Experimental results

formula & method & density [g/cm³] \\
\hline
Pb3O4 (red lead pigment) & experiment & 8.7 \\
AgCrSnS4 (polycrystal, cubic, directly measured, below X-ray density) & experiment & 4.6 \\